Reported measurements

formula, source, Vickers hardness [kgf/mm²]
"Al2O3 (R-3c, ceramic, α, 99.8% pure, 2 um grains)", measured, 1800
NaCl (doped with SrCl2), measured, 35.1
"Ru0.850Os0.093Ir0.033Cu0.024As1.928S0.015Sb0.001 (anduoite, 50 g load, natural mineral, microprobe composition)", measured, 1077.9
Al2O3 (approximate value), measured, 1500